Reported measurements

compound & method & unit cell \\
\hline
Fe3P (tI32) & experiment & a = 9.11 Å \\
N (α, cubic, 4.2 K) & experiment & a = 5.644 Å \\